Experimental results

Experiment gives Mg1.7Fe0.22SiH0.16O4 (Fd-3m, ringwoodite, hydrous, about 1 wt% H2O, 298 K) an elastic constant C11 of 298 GPa.